compound & method & unit cell \\
\hline
S (rhombic, 298 K) & experiment & a = 10.47 Å, b = 12.87 Å, c = 24.49 Å \\
Ti0.75Pt0.25O2 (P42/mnm, powder, rutile) & experiment & a = 4.58 Å, c = 3.01 Å \\
TaSe2 (3R) & experiment & c = 19.18 Å \\
CoGeTe (orthorhombic) & experiment & c = 11.13 Å \\
SrS (Fm-3m, rock-salt) & experiment & a = 6 Å \\
I3Br2SbCl6 (triclinic, 143 K) & experiment & a = 7.13 Å, b = 7.22 Å, c = 7.75 Å \\
Ca4.2Na0.1(Si5.5Al0.5O17H2)(H2O)4 (1.1-nm tobermorite (anomalous), orthorhombic, pseudocell, typical data) & experiment & a = 5.63 Å, b = 3.69 Å, c = 22.8 Å \\
BaMnSnS4 (orthorhombic) & experiment & c = 12.95 Å \\
Rb2CsC60 (fcc) & experiment & a = 14.43 Å \\
PmF3 (P-3c1, hexagonal LaF3 type) & experiment & a = 6.97 Å, c = 7.19 Å \\
NaAl3(SO4)2(OH)6 (natroalunite) & experiment & a = 6.97 Å, c = 16.69 Å \\
PbAl12O19 (P63/mmc, magnetoplumbite) & experiment & a = 5.56 Å, c = 22.03 Å \\
LaCo4P9Ge3 (Im-3, powder, filled skutterudite) & experiment & a = 7.93 Å \\
KFeF4 (orthorhombic, 298 K) & experiment & c = 12.27 Å \\
FeP2 (orthorhombic) & experiment & a = 2.73 Å, b = 4.99 Å, c = 5.67 Å \\
Ca5(PO4)3Cl (monoclinic chlorapatite, monoclinic cell, b = 2a, gamma = 120 deg) & experiment & a = 9.63 Å, c = 6.76 Å \\
KUF5 (KUF5 type) & experiment & a = 15.15 Å, c = 10.39 Å \\
Fe2O3 (γ, cation-deficient spinel) & experiment & a = 8.35 Å \\
Np (P4212, β, 555 K) & experiment & a = 4.88 Å, c = 3.39 Å \\
Nb2C & experiment & a = 3.13 Å \\
Na8S(H2O)4Al6Si6O24 (cancrinite type) & experiment & a = 12.67 Å, c = 5.19 Å \\
MnF2 (P42/mnm, rutile type) & experiment & a = 4.88 Å, c = 3.32 Å \\
CuS (P63/mmc, covellite type) & experiment & c = 16.26 Å \\
RbNiBr3 (P63/mmc, 2H-BaNiO3 type) & experiment & a = 7.27 Å, c = 6.21 Å \\